## GaAs (donor, for Ge)
Measured results
defect level below the conduction band: 6 meV

## ZnO (shallow donor, thermal activation energy, approximate, for H)
Measured results
defect level below the conduction band: 35 meV

## SiC (6H, donor, hexagonal (h) site, for N)
Measured results
defect level below the conduction band: 81 meV

## GaAs (zincblende, donor, As site, 1s ground state, for S)
Measured results
defect level below the conduction band: 5.87 meV